Reported measurements

Experiment gives BaTiO3 (ceramic, poled ceramic) a piezoelectric coefficient d15 of 183 pC/N.
Experiments find that K0.47Na0.53NbO3 (poled along pseudocubic [001]) has a piezoelectric coefficient d15 of 60 pC/N.